Laboratory data

Sn (I41/amd, beta-tin, to body-centred tetragonal) by measurement -> transition pressure 9.5 GPa
Fe1.01Se (phase transition) by measurement -> transition pressure 12 GPa
ZnS (to opaque semimetallic phase, approximate, hydrostatic medium, 298 K) by measurement -> transition pressure 15 GPa
GaAs (semiconductor to metallic phase, 298 K) by measurement -> transition pressure 18.3 GPa
Ho (hP4 (La type), to cF4 (Cu type), 298 K) by measurement -> transition pressure 54 GPa
Eu (Im-3m, cI2-W type, to hP2-Mg type, 298 K) by measurement -> transition pressure 12.5 GPa
Si (simple hexagonal, to monoclinic phase, on pressure increase, 298 K) by measurement -> transition pressure 37.6 GPa
MgSiO3 (Pnma, perovskite, to post-perovskite (CaIrO3 type, Cmcm), approximate, at high temperature) by measurement -> transition pressure 120 GPa
CuAlO2 (delafossite, to unspecified high-pressure phase) by measurement -> transition pressure 35 GPa
ZrW2O8 (α (cubic), to γ orthorhombic, onset on loading) by measurement -> transition pressure 0.2 GPa
RbCl (273 K) by measurement -> transition pressure 0.55 GPa
Ce (fcc, to collapsed fcc, isostructural, 16% volume collapse) by measurement -> transition pressure 0.7 GPa
V2O5 (crystalline to amorphous) by measurement -> transition pressure 40 GPa
ZrO2 (P21/c, baddeleyite, onset, to orthorhombic Pbca; depends on crystallite size) by measurement -> transition pressure 3.5 GPa
Ti (to bcc, 300 K) by measurement -> transition pressure 243 GPa
Na (oP8-MnP type (Na-IV), to incommensurate tI19.3 (Na-V), 298 K) by measurement -> transition pressure 125 GPa